Reported measurements

composition	magnetic anisotropy constant (experimental) [MJ/m³]
Mn0.96Co0.056Fe1.97O4 (K1, 290 K)	0.00063